Reported measurements

composition, source, linear thermal expansion coefficient [10⁻⁶/K]
"GaAs (F-43m, zinc blende, 300 K)", experimental, 5.87
"LiNbO3 (approximate value, along c, 297 to 873 K)", experimental, 2
"Er2W3O12 (Pbcn, orthorhombic, average linear)", experimental, -6.74
"Ta (bcc, 300 to 3173 K)", experimental, 7.8